(NH3)K3C60 (powder, approximate value) | lab-measured | Néel temperature 40 K
BiFeO3 (rhombohedrally distorted perovskite, approximate) | lab-measured | Néel temperature 625 K
NiCl2(H2O)6 (weighted mean of several measurement methods) | lab-measured | Néel temperature 5.3 K
Fe2O3 (α, canted antiferromagnet) | lab-measured | Néel temperature 960 K
MnCrO4 | lab-measured | Néel temperature 42 K
La2NiO4 (Cmce, orthorhombic Bmab, oxygen excess near zero, sample dependent) | lab-measured | Néel temperature 327 K
Cr (spin density wave) | lab-measured | Néel temperature 311 K
VSe (P63/mmc, NiAs type) | lab-measured | Néel temperature 163 K
Ba2CaOsO6 (Fm-3m, double perovskite) | lab-measured | Néel temperature 48 K
HoB2C2 (tetragonal) | lab-measured | Néel temperature 5.9 K
SmFeAsO (Sm sublattice ordering, first-order, Fe orders much higher) | lab-measured | Néel temperature 4.66 K
Dy5Ge2Si2 (Pnma, polycrystal, orthorhombic) | lab-measured | Néel temperature 57 K
HoMnO3 (hexagonal) | lab-measured | Néel temperature 76 K
Ni(NO3)2(H2O)2 (lambda anomaly at magnetic ordering, zero field) | lab-measured | Néel temperature 4.105 K
DyIr2Si2 | lab-measured | Néel temperature 40 K
ErBa2Cu3O7 (oxygen content 7-x) | lab-measured | Néel temperature 0.6 K